Values from experiment

In the laboratory, Sb2S3 (indirect, optical absorption) shows a band gap of 1.54 eV. In the laboratory, Ru2Si3 (Pbcn, orthorhombic, resistivity vs temperature) shows a band gap of 0.7 eV. According to lab measurements, Sb2S3 (Pnma, orthorhombic) has a band gap of 1.7 eV. According to lab measurements, In0.66Ga0.34As has a band gap of 0.6 eV. According to lab measurements, P (monolayer, black phosphorus (phosphorene), direct, quasi-particle gap of monolayer, photoluminescence excitation spectroscopy, 298 K) has a band gap of 2.2 eV. According to lab measurements, InSb (F-43m, zincblende, 300 K) has a band gap of 0.17 eV. According to lab measurements, BiPO4 has a band gap of 3.85 eV. According to lab measurements, In0.48Ga0.52P (approximate value) has a band gap of 1.9 eV. In the laboratory, LiF (direct) shows a band gap of 13.6 eV. In the laboratory, Be0.08Mg0.52Zn0.40O (film, MBE-grown) shows a band gap of 5.11 eV. In the laboratory, Te2I (thermal gap from conductivity, electrical conductivity vs temperature) shows a band gap of 0.69 eV. According to lab measurements, TaS3 (orthorhombic, Peierls (CDW) gap 2Δ, below the Peierls transition, resistivity) has a band gap of 0.14 eV.